Q: What refractive index has been measured for Al2SiO4F2 (at 589 nm, topaz, least principal value)?
A: 1.63.

Q: What refractive index has been measured for NH4H2PO4 (at 1152.28 nm, in the basal plane)?
A: 1.5036.

Q: What refractive index has been measured for LiNbO3 (R3c, at 650 nm, congruent composition, along c)?
A: 2.1964.

Task: give the experimental result for Ca2(HSiO4)(OH) (at 589 nm, α-dicalcium silicate hydrate, orthorhombic, least principal value).
Answer: refractive index 1.614

Task: give the experimental result for FeAsO4(H2O)2 (at 589 nm, middle principal value).
Answer: refractive index 1.795

Q: What refractive index has been measured for Ge (Fd-3m, at 1300 nm, diamond, 300 K)?
A: 4.3.

Task: give the experimental result for InAs (F-43m, at 619.9 nm, zincblende).
Answer: refractive index 3.995

Q: What refractive index has been measured for CaSO4 (at 589 nm, anhydrite, mean over polarisations)?
A: 1.58.

Task: give the experimental result for CaCO3 (at 589 nm, aragonite, pure aragonite, least principal value).
Answer: refractive index 1.53

Task: give the experimental result for Be3Al2Si6O18 (at 589 nm, beryl, flux-grown synthetic emerald, along c).
Answer: refractive index 1.56

Task: give the experimental result for MgB4O7(H2O)9 (at 589 nm, hungchaoite, middle principal value).
Answer: refractive index 1.485

Q: What refractive index has been measured for KAlSi3O8 (at 589 nm, sanidine, least principal value)?
A: 1.5206.